Measured properties

Task: give the experimental result for Fe (Fm-3m, γ, for Fe).
Answer: diffusion prefactor D0 0.18 cm²/s

Task: give the experimental result for TlBr (for Br, 523 to 693 K).
Answer: diffusion prefactor D0 1.2 cm²/s

Q: What diffusion prefactor D0 has been measured for Au0.525Cd0.475 (for Au, 623 to 873 K)?
A: 0.23 cm²/s.

Q: What diffusion prefactor D0 has been measured for Cu0.88Al0.12 (for Al, 973 to 1173 K)?
A: 0.38 cm²/s.

Q: What diffusion prefactor D0 has been measured for Fe0.985Mo0.015 (for Fe, 973 to 1163 K)?
A: 2700 cm²/s.

Q: What diffusion prefactor D0 has been measured for Ni (dilute, for Ni)?
A: 1.9 cm²/s.

Task: give the experimental result for CdS (for Cu, 723 to 1023 K).
Answer: diffusion prefactor D0 0.0015 cm²/s

Q: What diffusion prefactor D0 has been measured for Ti (α, volume diffusion, cast Ti, for Be)?
A: 14000 cm²/s.

Task: give the experimental result for NaF (for Na, 823 to 923 K).
Answer: diffusion prefactor D0 16 cm²/s

Task: give the experimental result for Fe (for Al).
Answer: diffusion prefactor D0 1.8 cm²/s

Task: give the experimental result for Ti (polycrystal, β, lower-energy term of two listed, for Mn, 1173 to 1873 K).
Answer: diffusion prefactor D0 0.0061 cm²/s

Q: What diffusion prefactor D0 has been measured for Cu (for Cu, 958 to 1335 K)?
A: 0.2 cm²/s.